Measured properties

formula & method & density [g/cm³] \\
\hline
MnSO3 (298 K) & experiment & 4 \\
Cu (approximate mean of several sources) & experiment & 8.853 \\
Bi2CuO4 (P4/ncc, kusachiite) & experiment & 8.5 \\
SiC & experiment & 3.145 \\